Measured properties

Task: give the experimental result for Na10Be4Si4O17 (P-43m, Be-O(1), three per tetrahedron, for Be-O).
Answer: bond length 1.648 Å

Q: What bond length has been measured for FeSbS (P21/c, arsenopyrite type, shortest of three, for Fe-S)?
A: 2.221 Å.

Q: What bond length has been measured for Mg2SiO4 (Pnma, forsterite, Mg1-O1, two bonds, for Mg-O)?
A: 2.083 Å.

Task: give the experimental result for Kr (fcc, solid, zero pressure, for Kr-Kr).
Answer: bond length 3.99 Å

Task: give the experimental result for Pu (γ, for Pu-Pu).
Answer: bond length 3.026 Å

Q: What bond length has been measured for SiO2 (coesite, for Si-O)?
A: 1.613 Å.

Q: What bond length has been measured for NaAlSiO4 (zeolite A, Na(1) to three O(3), for Na-O)?
A: 2.3227 Å.

Task: give the experimental result for KH2PO4 (I-42d, tetragonal, for P-O, 298 K).
Answer: bond length 1.541 Å

Task: give the experimental result for SnP3 (R-3m, SnP3 type, for P-P).
Answer: bond length 2.222 Å

Q: What bond length has been measured for SrCrF4 (I-4c2, for Sr-F)?
A: 2.5 Å.

Task: give the experimental result for ZrB12 (Fm-3m, powder, UB12 type, for Zr-B).
Answer: bond length 2.761 Å

Q: What bond length has been measured for Os (hcp, average of the two near-neighbour distances, for Os-Os, 298 K)?
A: 2.7 Å.

Q: What bond length has been measured for BaRuO3 (Ru pairs in face-sharing octahedra, for Ru-Ru)?
A: 2.55 Å.

Q: What bond length has been measured for NaCa2Al5Si5O20(H2O)6 (thomsonite, mean of four bonds, tetrahedral site Al1, for Al-O)?
A: 1.741 Å.

Q: What bond length has been measured for Nb2Se9 (P-1, triclinic, shortest of several Nb-Se distances, for Nb-Se)?
A: 2.58 Å.

Task: give the experimental result for V3O5 (P2/c, low-temperature monoclinic, V(22)-O(32), two bonds, for V-O, 298 K).
Answer: bond length 1.9815 Å

Task: give the experimental result for HfO2 (Fm-3m, cubic fluorite, for Hf-O).
Answer: bond length 2.2 Å

Q: What bond length has been measured for MgSO4(H2O)4 (water 3, H1, for O-H)?
A: 0.95 Å.

Task: give the experimental result for Fe2SiO4 (Fd-3m, spinel, for Si-O, 658 K).
Answer: bond length 1.658 Å

Q: What bond length has been measured for UOS (for U-O)?
A: 2.357 Å.

Task: give the experimental result for AuBe5 (F-43m, AuBe5 type, for Au-Be).
Answer: bond length 2.78 Å

Q: What bond length has been measured for EuCu2Si2 (I4/mmm, ThCr2Si2 type, for Si-Si)?
A: 2.477 Å.

Task: give the experimental result for PdS (for Pd-S).
Answer: bond length 2.33 Å

Task: give the experimental result for LiNi0.45Co0.15Mn0.4O2 (R-3m, 3a site, average over mixed cations, for Co-O).
Answer: bond length 1.9818 Å